{"formula": "Tl2CO3 (monoclinic)", "source": "measured", "density [g/cm³]": 7.164}
{"formula": "TaC (Fm-3m, NaCl type)", "source": "measured", "density [g/cm³]": 14.65}
{"formula": "Mg3Si4O10(OH)2 (talc, calculated from X-ray cell)", "source": "measured", "density [g/cm³]": 2.78}
{"formula": "Nb2O5 (TT, pseudohexagonal, apparently stabilised by impurities, 298 K)", "source": "measured", "density [g/cm³]": 4.99}
{"formula": "Hg4GeS6 (low-temperature, monoclinic)", "source": "measured", "density [g/cm³]": 6.88}
{"formula": "GaAs (F-43m, zincblende)", "source": "measured", "density [g/cm³]": 5.36}
{"formula": "TiS", "source": "measured", "density [g/cm³]": 4.46}
{"formula": "Mg0.94Fe0.06SiO3 (Pbca, orthorhombic pyroxene, 298 K)", "source": "measured", "density [g/cm³]": 3.272}